By experiment, one obtains for Ag (for Ag-Ag) a bond length of 2.87 Å.
By experiment, one obtains for Re (P63/mmc, A3 (hexagonal closest-packed), for Re-Re) a bond length of 2.735 Å.
By experiment, one obtains for Ba2YCu3O6.8 (Y-O(3), for Y-O, 298 K) a bond length of 2.389 Å.
By experiment, one obtains for CaSnSi3O9(H2O)2 (Pnna, stokesite, mean over irregular CaO6 octahedron, for Ca-O) a bond length of 2.376 Å.
Measurements on Sn (α, diamond, for Sn-Sn, 293 K) yield a bond length of 2.8099 Å.
Measurements on (NH4)2MnF5 (Pnma, two shortest bonds of distorted octahedron, for Mn-F) yield a bond length of 1.84 Å.
By experiment, one obtains for FeSiO3 (Pbca, orthoferrosilite, mean over M2 octahedron, for Fe-O) a bond length of 2.228 Å.
By experiment, one obtains for H2O (ice Ih, hydrogen-bonded O...O distance, for O-O, 193 K) a bond length of 2.75 Å.
By experiment, one obtains for Mg1.4Fe0.6SiO4 (Pnma, olivine (hortonolite), M1 site, polyhedron mean, for (Mg,Fe)-O) a bond length of 2.118 Å.
Measurements on Si (amorphous, mean distance, for Si-Si) yield a bond length of 2.35 Å.
Measurements on FeO (NaCl type, for Fe-O) yield a bond length of 2.16 Å.
By experiment, one obtains for Na2Pt(CN)4Br2(H2O)2 (Pnma, for Pt-Br) a bond length of 2.48 Å.
Measurements on Ni (P63/mmc, α, hcp, for Ni-Ni) yield a bond length of 2.49 Å.
By experiment, one obtains for ZrO2 (monoclinic, bond Ic of ZrO7 polyhedron, for Zr-O) a bond length of 2.051 Å.
Measurements on CuSbSe2 (Pnma, wolfsbergite type, for Sb-Se) yield a bond length of 2.72 Å.
By experiment, one obtains for HfAl3 (I4/mmm, D0_23, for Al-Al) a bond length of 2.756 Å.
Measurements on InP (F-43m, zincblende, for In-P) yield a bond length of 2.53 Å.
Measurements on CuO (for Cu-O) yield a bond length of 1.958 Å.
Measurements on Zr(SO4)2(H2O)4 (eight-coordinate Zr, antiprism, for Zr-O) yield a bond length of 2.18 Å.
Measurements on Mg5.53Fe1.47Si8O22(OH)2 (Pnma, anthophyllite, mean over T1A tetrahedron, for Si-O) yield a bond length of 1.62 Å.
Measurements on BiOCl (bismoclite, four equal distances, for Bi-O) yield a bond length of 2.32 Å.
By experiment, one obtains for Ar (Fm-3m, fcc, for Ar-Ar) a bond length of 3.75 Å.
Measurements on LiZnSb (P63mc, GaGeLi type, for Li-Sb) yield a bond length of 2.89 Å.
Measurements on TbOCl (P4/nmm, PbFCl type, for Tb-O) yield a bond length of 2.265 Å.
Measurements on BaLi4 (shortest of 14 Ba-Li distances, for Ba-Li) yield a bond length of 3.84 Å.
Measurements on Sn2OF2 (C2/m, shortest Sn-O, for Sn-O) yield a bond length of 2.04 Å.
Measurements on Rb2Te (antifluorite, for Rb-Te) yield a bond length of 3.676 Å.
Measurements on UTl3 (Pm-3m, AuCu3 type, for U-Tl) yield a bond length of 3.31 Å.
Measurements on SrHfO3 (perovskite, for Sr-O) yield a bond length of 2.88 Å.
By experiment, one obtains for K2NaCrF6 (Fm-3m, powder, elpasolite, for Na-F) a bond length of 2.2 Å.
Measurements on Mg28Ge10O48 (Pbam, Mg(4)-O(8), for Mg-O) yield a bond length of 2.081 Å.
Measurements on Ge (crystalline, for Ge-Ge) yield a bond length of 2.45 Å.